Values from experiment

Researchers measured Ti (β, bcc, 1273 K) and found that its density is 4.3 g/cm³.

When Pr2(SO4)3(H2O)5 (C2/c, monoclinic) is measured, the density is 3.173 g/cm³.

Researchers measured ZnS (P63mc, wurtzite) and found that its density is 4.087 g/cm³.

When Zn2Ti18S32 (cubic face-centered, calculated from lattice parameter) is measured, the density is 3.49 g/cm³.

Researchers measured MnO2 (298 K) and found that its density is 5 g/cm³.

Researchers measured K (initial density of shock-test sample) and found that its density is 0.86 g/cm³.

When As4S4 (α, 298 K) is measured, the density is 3.5 g/cm³.

When Ca2Fe5Si8O22(OH)2 (iron tremolite) is measured, the density is 3.4 g/cm³.